Experimental results

[experimental] Ti (α, for N): activation energy of diffusion = 1.9622 eV
[experimental] Si (intrinsic Si, singly negative vacancy component, for Sb): activation energy of diffusion = 4.08 eV
[experimental] Ta (dilute limit, for T): activation energy of diffusion = 0.162 eV
[experimental] MgO (for Ca): activation energy of diffusion = 2.76 eV
[experimental] NaCl (for Ca, 892 to 1010 K): activation energy of diffusion = 1.15 eV
[experimental] PbSe (1e+18 carriers per cm³, for Pb): activation energy of diffusion = 0.83 eV
[experimental] Al (for Al): activation energy of diffusion = 1.28 eV
[experimental] PdH0.76 (α', fcc metal lattice, for H, 200 to 333 K): activation energy of diffusion = 0.22 eV
[experimental] Mg2SiO4 (for O, 1745 to 2007 K): activation energy of diffusion = 4.29 eV
[experimental] Pb (for Ag): activation energy of diffusion = 0.65914 eV
[experimental] Ag (dilute Ag-Au alloy, for Au): activation energy of diffusion = 2.0946 eV
[experimental] Cu (approximate value, high temperatures, for H): activation energy of diffusion = 0.4 eV
[experimental] W (bcc, self-diffusion, for W): activation energy of diffusion = 5.45 eV
[experimental] GaAs (apparent activation energy, for Se): activation energy of diffusion = 4.16 eV
[experimental] Si (for Tl, 1373 to 1623 K): activation energy of diffusion = 4 eV
[experimental] Fe (γ, for C): activation energy of diffusion = 1.4657 eV
[experimental] GaAs (for Ge, 923 to 1123 K): activation energy of diffusion = 2.06 eV
[experimental] AgCl (for Br, 577 to 700 K): activation energy of diffusion = 1.59 eV
[experimental] Si (approximate, for Si): activation energy of diffusion = 4.9 eV
[experimental] Au0.65Ni0.35 (for Au, 1123 to 1198 K): activation energy of diffusion = 1.8517 eV
[experimental] Ni (below 631 K, for H): activation energy of diffusion = 0.41768 eV
[experimental] Si (for As, 1223 to 1423 K): activation energy of diffusion = 4.11 eV
[experimental] Si (low impurity concentration, for Sb, along [111]): activation energy of diffusion = 3.98 eV
[experimental] Al (Fm-3m, fcc, for Al): activation energy of diffusion = 1.4925 eV
[experimental] Si (interstitial Fe, for Fe, 303 to 1473 K): activation energy of diffusion = 0.68 eV
[experimental] CdTe (condition labelled II, undefined, for In, 773 to 1123 K): activation energy of diffusion = 1.15 eV
[experimental] Al0.3Ga0.7As (film, Si-pulse-doped layers, rapid lamp and furnace annealing, for Si): activation energy of diffusion = 1.4 eV
[experimental] Ag (lattice self-diffusion, for Ag): activation energy of diffusion = 1.9926 eV
[experimental] Au (chemical diffusion from 8.77 at.% Ag alloy, for Ag, 1079 to 1290 K): activation energy of diffusion = 1.6045 eV
[experimental] ZnTe (for In, 1373 to 1573 K): activation energy of diffusion = 1.96 eV
[experimental] Al2O3 (sapphire, for Al): activation energy of diffusion = 5 eV
[experimental] CdSe (condition labelled I, undefined, for Cd, 873 to 1173 K): activation energy of diffusion = 1.25 eV